Task: give the experimental result for Ca2FeAlO5 (octahedral site, for Fe, 5 K).
Answer: hyperfine field 502 kOe

Task: give the experimental result for AlNi3 (at Fe probe atoms in AlNi3, for Fe, 4.2 K).
Answer: hyperfine field 238 kOe